{"formula": "UAs (2q structure, below 61 K)", "source": "lab-measured", "magnetic order": "antiferromagnetic"}
{"formula": "USb (4 K)", "source": "lab-measured", "magnetic order": "antiferromagnetic"}
{"formula": "PdCrO2 (delafossite, frustrated)", "source": "lab-measured", "magnetic order": "antiferromagnetic"}
{"formula": "Bi0.3La0.3Sr0.4MnO3 (ceramic, tetragonal perovskite-type)", "source": "lab-measured", "magnetic order": "ferromagnetic"}